{"formula": "NaFe3Si8O20(OH)2(H2O)5 (tuperssuatsiaite)", "source": "experimental", "monoclinic angle β [°]": 104.28}
{"formula": "CaCeAl2FeSi3O12(OH) (allanite-(Ce), natural crystal, mixed rare earths)", "source": "experimental", "monoclinic angle β [°]": 114.77}
{"formula": "PuO2B8O11(OH)4", "source": "experimental", "monoclinic angle β [°]": 90.744}
{"formula": "CBr4 (II (monoclinic))", "source": "experimental", "monoclinic angle β [°]": 110.88}
{"formula": "Na2CdGe2Se6 (monoclinic)", "source": "experimental", "monoclinic angle β [°]": 98.829}
{"formula": "KAlSi3O8 (orthoclase, natural, Or90Ab8An1)", "source": "experimental", "monoclinic angle β [°]": 116.01}
{"formula": "Y2O3 (B-type)", "source": "experimental", "monoclinic angle β [°]": 100.15}
{"formula": "Ho(OH)2Cl (1s monoclinic)", "source": "experimental", "monoclinic angle β [°]": 107.08}